Reported measurements

Researchers measured K2Ce(NO3)6 (at 589 nm, least principal value) and found that its refractive index is 1.659.